Experimental results

Cu (electrical conductivity, rounded, 300 K) | measured | resistivity 1.7 μΩ cm
Co0.487Fe0.513 (50% Co by weight) | measured | resistivity 7 μΩ cm
TiB2 (ceramic, hexagonal) | measured | resistivity 15 μΩ cm
Ni0.70Co0.30 (77 K) | measured | resistivity 4 μΩ cm
Na (370.25 K) | measured | resistivity 6.83 μΩ cm
NbC0.99 (cubic, 298 K) | measured | resistivity 44 μΩ cm
Ni4Mo (polycrystal, short-range ordered, before long-range ordering, 973 K) | measured | resistivity 149 μΩ cm
Ni0.49Fe0.51 (approximate composition, typical value) | measured | resistivity 35 μΩ cm